Measured properties

compound, source, zone-centre TO phonon [cm⁻¹]
"AlN (A1, 298 K)", measured, 614